Reported measurements

Eu2Mo2O7 (Fd-3m, pyrochlore) | experimental | Curie temperature 50 K